formula, source, unit cell
Be4Si2O7(OH)2 (bertrandite), measured, "a = 8.72 Å, b = 15.26 Å, c = 4.57 Å"
Ba2MnVF9 (tetragonal), measured, "a = 20.65 Å, c = 15.5 Å"
Ca2Al2SiO7 (S5_3 type), measured, c = 5.09 Å
"Fe2O3 (P213, maghemite, γ)", measured, a = 8.34 Å
Cu2ZnSnSe4 (kesterite), measured, "a = 5.68 Å, c = 11.34 Å"
"Ca3Si3O9 (wollastonite, triclinic C-1 cell)", measured, "a = 10.1 Å, b = 11.05 Å, c = 7.3 Å"
"CeCo5H2.55 (orthorhombic, distorted CaCu5 type)", measured, "a = 8.73 Å, b = 5.11 Å, c = 8.15 Å"
LaInO3 (orthorhombic perovskite), measured, "a = 5.72 Å, b = 8.21 Å, c = 5.91 Å"
"YbFeZnO4 (R-3m, (1,1)-type)", measured, c = 25.3 Å
"Ba8Ga16Ge30 (Pm-3n, Na8Si46-type clathrate)", measured, a = 10.77 Å
"Be2Mo (P63/mmc, C14)", measured, "a = 4.43 Å, c = 7.34 Å"
"Cu2Dy2O5 (powder, orthorhombic indexing, axis b')", measured, b = 10.84 Å
"V40Ti25Cr35 (Im-3m, bcc)", measured, a = 3.02 Å
"Cs2MnF6 (Fm-3m, K2PtCl6 type)", measured, a = 8.92 Å
FeCr2O4 (chromite), measured, a = 8.36 Å
"Cs2KMnF6 (I4/mmm, tetragonal distorted elpasolite)", measured, "a = 6.32 Å, c = 9.27 Å"